Values from experiment

## V2O5
Experimental results
melting point: 691 °C

## NiS (congruent)
Experimental results
melting point: 992 °C